In the laboratory, Li (298 K) shows a bulk modulus of 12 GPa. According to lab measurements, LiBr (Fm-3m, rocksalt, 293 K) has a bulk modulus of 24 GPa. In the laboratory, MnO (Fm-3m, room temperature or extrapolated to static limit) shows a bulk modulus of 147 GPa. In the laboratory, FeO (isothermal, Birch-Murnaghan fit, 298 K) shows a bulk modulus of 146 GPa.